[experimental] Pr: heat of fusion = 1.6 kcal/mol
[experimental] Pd (Fm-3m, fcc): heat of fusion = 4 kcal/mol
[experimental] CdSb: heat of fusion = 8.5 kcal/mol
[experimental] BiBr3: heat of fusion = 5.2 kcal/mol
[experimental] AgCN: heat of fusion = 2.8 kcal/mol